[experimental] (LaS)1.20CrS2 (polycrystal, misfit-layered, lattice part, textured polycrystal, along c, 950 K): thermal conductivity = 0.84 W/(m K)
[experimental] CrSi (293 K): thermal conductivity = 13.3 W/(m K)
[experimental] Cr (673 K): thermal conductivity = 77 W/(m K)
[experimental] ZrC (cubic, 293 K): thermal conductivity = 18.8 W/(m K)
[experimental] Ge (n-type doped substrate, measured beneath a Ge:Mn film, 320 K): thermal conductivity = 57.7 W/(m K)
[experimental] ZrSiO4 (I41/amd, ceramic, zircon, 1273 K): thermal conductivity = 4.1 W/(m K)
[experimental] K2Bi8S13 (polycrystal): thermal conductivity = 2.8 W/(m K)
[experimental] Cu (Fm-3m, fcc, 293 K): thermal conductivity = 364 W/(m K)
[experimental] MgO (Fm-3m, ceramic, rock-salt, guideline value, technical ceramic, 293 K): thermal conductivity = 50 W/(m K)
[experimental] HfNiSn (F-43m, half-Heusler, MgAgAs type, 298 K): thermal conductivity = 7 W/(m K)
[experimental] KMg3(AlSi3O10)(OH)2 (phlogopite, natural mineral, perpendicular to cleavage plane, along c): thermal conductivity = 0.51 W/(m K)
[experimental] BeO (ceramic, 373 K): thermal conductivity = 220.5 W/(m K)